Laboratory data

composition, source, defect level below the conduction band [eV]
GaAs (for As antisite-As vacancy complex), lab-measured, 0.76
"CdSe (donor, for Se deficiency)", lab-measured, 0.6
"ZnSe (cubic, Fe2+ d level, substitutional on cation site, for Fe)", lab-measured, 1.6
"Si (double donor, second ionisation (+/2+), approximate, oxygen complex formed near 450 C, for oxygen thermal donor)", lab-measured, 0.12